{"formula": "Pb3O2Br2", "source": "experimental", "melting point [°C]": 709}
{"formula": "AlCl3 (above its 180 C sublimation point)", "source": "experimental", "melting point [°C]": 192}
{"formula": "CoGa2O4 (spinel)", "source": "experimental", "melting point [°C]": 1825}
{"formula": "S6(NH)2 (1,5-diimide isomer)", "source": "experimental", "melting point [°C]": 155}